Reported measurements

Researchers measured CeAu1.25Ga2.75 (I4/mmm, BaAl4 type) and found that its unit cell is a = 4.33 Å, c = 10.726 Å. Researchers measured LuFeB4 (YCrB4 type, 298 K) and found that its unit cell is c = 3.353 Å. Researchers measured CdSnO3 (perovskite, distorted perovskite, multiple cell) and found that its unit cell is a = 7.8 Å, b = 7.8 Å, c = 7.8 Å. When BaCd11 (tetragonal) is measured, the unit cell is a = 12.02 Å, c = 7.74 Å. When Sr2Fe0.92V0.08MoO6 (I4/m, powder, tetragonal double perovskite, 300 K) is measured, the unit cell is a = 5.572 Å, c = 7.894 Å. Researchers measured K2HgFe(NO2)6 (J2_1 or related) and found that its unit cell is a = 10.24 Å. Researchers measured Y (Im-3m, β, bcc, high-temperature phase) and found that its unit cell is a = 4.11 Å. When MnO(OH) (manganite) is measured, the unit cell is a = 8.86 Å, b = 5.24 Å, c = 5.7 Å.